[experimental] Ta (Im-3m, bcc, dilute concentration, for D): activation energy of diffusion = 160 meV
[experimental] Ti2CuH1.9 (I4/mmm, C11b, for H, 280 to 520 K): activation energy of diffusion = 400 meV
[experimental] Cu (dilute concentration, for D): activation energy of diffusion = 382 meV
[experimental] Pd (Fm-3m, fcc, for D): activation energy of diffusion = 206 meV
[experimental] ZrMn2H2 (P63/mmc, C14, for H, 160 to 400 K): activation energy of diffusion = 185 meV